Reported measurements

compound, source, superconducting temperature [K]
"TlBaSrCaCu2O7 (P4/mmm, tetragonal)", measured, 90